Experimental results

| composition | longitudinal speed of sound [km/s], lab-measured |
|---|---|
| KH2PO4 (along [100]) | 5.5 |
| Al (along [110], 298 K) | 6.47 |
| TeO2 (tetragonal, Hill average from single-crystal constants, 298 K) | 3.512 |
| AlN (ceramic, sintered, 1-2% porosity, typical value) | 10.45 |
| Re | 5.33 |
| Be | 12.878 |
| Dy | 3 |
| NaCl (halite) | 4.549 |
| Mo (293 K) | 6.29 |
| Ni2SiO4 (Pnma, polycrystal, olivine structure, bulk density 4.798 g/cm3) | 7.2 |
| KMgF3 (Pm-3m, cubic perovskite, Hill average of single-crystal elastic constants, 298 K) | 6.683 |
| CsCl (along [100], 298 K) | 3.04 |
| Sn (plate (bulk) velocity) | 3.32 |
| Tm2O3 (Ia-3, polycrystal, Mn2O3 type, 96% dense, 293 K) | 5.008 |
| Yb | 1.94 |
| W (isotropic average from single-crystal elastic constants, 297 K) | 5.216 |